LaRh₅ is metallic, so its band gap is 0 eV. LaCu₅ is metallic, so its band gap is 0 eV.